It takes approximately 1.6 eV to lift an electron across the gap of LaRhO3. What is the gap of RhW? It has none, as it is a metal.